Measured properties

According to lab measurements, K(UO2)2(SO4)(OH)3(H2O) (zippeite, synthetic) has a unit cell of a = 8.755 Å, b = 13.987 Å, c = 17.73 Å.

According to lab measurements, Ca9In(PO4)7 (trigonal, high-temperature modification, 973 K) has a unit cell of a = 10.461 Å, c = 37.874 Å.

According to lab measurements, TbFeO3 (orthorhombic perovskite) has a unit cell of a = 5.326 Å, b = 5.602 Å, c = 7.635 Å.

According to lab measurements, Ne (fcc) has a unit cell of a = 4.46 Å.

According to lab measurements, TmGaO3 (orthorhombic perovskite-like) has a unit cell of a = 5.224 Å, b = 5.515 Å, c = 7.505 Å.

According to lab measurements, Si3N4 (hexagonal) has a unit cell of a = 7.6 Å, c = 2.91 Å.

In the laboratory, SnTa2O7 (thoreaulite, natural mineral, some Sn and Ta substitution) shows a unit cell of a = 17.14 Å, b = 4.865 Å, c = 5.548 Å.

In the laboratory, Mn2NiGa (cubic austenite) shows a unit cell of a = 5.9 Å.